GePt has no forbidden gap: it is a metal. SrPt3P is a metal (E_g = 0 eV).